Measured properties

formula & method & quadrupole splitting [mm/s] \\
\hline
SmCo3FeB (6i site, for Fe, 298 K) & experiment & 1.181 \\